{"formula": "Ba(Co0.5W0.5)O3 ((NH4)3FeF6 type)", "source": "lab-measured", "unit cell": "a = 8.1 Å"}
{"formula": "Cs2NaNdCl6 (Fm-3m, cubic elpasolite, 300 K)", "source": "lab-measured", "unit cell": "a = 10.89 Å"}
{"formula": "CeIrSi3 (I4mm, BaNiSn3 type)", "source": "lab-measured", "unit cell": "a = 4.25 Å, c = 9.71 Å"}
{"formula": "Ga (A11)", "source": "lab-measured", "unit cell": "a = 4.52 Å, b = 7.66 Å, c = 4.52 Å"}
{"formula": "CuPb(TeO3)2 (cubic)", "source": "lab-measured", "unit cell": "a = 12.6 Å"}
{"formula": "Ba4LaGe3SbSe13 (monoclinic)", "source": "lab-measured", "unit cell": "a = 16.33 Å, b = 12.51 Å, c = 13.03 Å"}
{"formula": "Pb9Sb8S21 (semseyite)", "source": "lab-measured", "unit cell": "a = 13.64 Å"}
{"formula": "(UO2)4Cl2O2(OH)2(H2O)10", "source": "lab-measured", "unit cell": "a = 11.64 Å, b = 10.1 Å, c = 10.21 Å"}
{"formula": "PbS (Fm-3m, rock-salt, 300 K)", "source": "lab-measured", "unit cell": "a = 5.94 Å"}
{"formula": "SnNCe3 (Pm-3m, cubic antiperovskite)", "source": "lab-measured", "unit cell": "a = 5.02 Å"}
{"formula": "Ba14CaN6Na14 (Fm-3m, 293 K)", "source": "lab-measured", "unit cell": "a = 17.89 Å"}
{"formula": "Tl2Ba2CuO5.996 (Tl-2201, tetragonal, sample with Tc 73 K)", "source": "lab-measured", "unit cell": "a = 3.86 Å, c = 23.22 Å"}
{"formula": "KAlSi3O8 (triclinic, C-centred cell, K-exchanged low albite (24 h, 860 C))", "source": "lab-measured", "unit cell": "a = 8.58 Å, b = 12.97 Å, c = 7.22 Å"}
{"formula": "Tc (P63/mmc, hcp)", "source": "lab-measured", "unit cell": "a = 2.73 Å, c = 4.38 Å"}
{"formula": "ZnAl2S4 (layered hexagonal)", "source": "lab-measured", "unit cell": "a = 3.62 Å, c = 12.07 Å"}
{"formula": "La2CoO4 (distorted K2NiF4 type, pseudo-tetragonal cell)", "source": "lab-measured", "unit cell": "a = 3.9 Å, c = 12.66 Å"}